Laboratory data

Experiments find that Li2S (antifluorite, for Li-S) has a bond length of 2.47 Å.